Experimental results

compound	bond length (lab-measured) [Å]
UO2(NO3)2(H2O)6 (water H2O(9), second H, for O-H)	0.87
Cu2O (cuprite, for Cu-O)	1.8
Th (Fm-3m, fcc, for Th-Th)	3.6
GaF3 (FeF3 type, for Ga-F)	1.9
La0.67Ba0.22Sr0.11MnO3 (Pnma, powder, orthorhombic perovskite, shortest of three Mn-O distances, for Mn-O, 298 K)	1.8
HoAgSn (P63mc, GaGeLi type, for Ho-Ho)	3.7
Sm (trigonal, HHC stacking, shorter of two near-neighbour distances, for Sm-Sm, 298 K)	3.6
Tl2Mo6Te6 (hexagonal chain compound, for Tl-Te)	3.5